When ZrC is measured, the Young's modulus is 410 GPa.

Researchers measured Al2O3 (ceramic, 99.8% alumina, commercial) and found that its Young's modulus is 385 GPa.